Laboratory data

compound	formation enthalpy (lab-measured) [kJ/mol]
PdBr2 (monoclinic)	-107
Bi2TeSe2	-128
Cr3B4 (orthorhombic, 298 K)	-281.2
Ca3Fe2Si3O12 (andradite, 298 K)	-5763.3
HfO2 (298.15 K)	-1112.3
GaSe (hexagonal, 298 K)	-159
Sb2Se3 (orthorhombic, 298 K)	-127.6
NaReO4 (298 K)	-1057.1
Cu2O (298 K)	-167
Fe3C (α-cementite, 298 K)	25.1
Co(NH3)6I2	-808
MgSeO3 (298.15 K)	-900.34
CaO2 (tetragonal)	-659
LiI (cubic, 298 K)	-270.3
MnCO3	-891.91
Cu2O (298.15 K)	-173.1
Sb2S3 (orthorhombic)	-158
AgP3 (relative to white phosphorus, 298 K)	-69.1
FeP2 (298 K)	-192
CaSiO3 (pseudowollastonite, 298.15 K)	-1628.7
AmH2 (298 K)	-175.8
PbO2 (298 K)	-270.06
Mn4N (298 K)	-128.7
CaSO4(H2O)0.5 (298 K)	-1576.7
AgCN (R3m, trigonal, 298 K)	146
CaBr2 (298.15 K)	-683.2
MgAl2O4 (Fd-3m, spinel, internally consistent dataset, optimised value, 298 K)	-2300.3
ZrC (Fm-3m, B1, 298 K)	-181.7
Fe3Al2Si3O12 (almandine, 298 K)	-5276
Rb2WBr6 (298 K)	-1106
Cs2SeO4 (298.15 K)	-1138.7
Al3Fe (298 K)	-105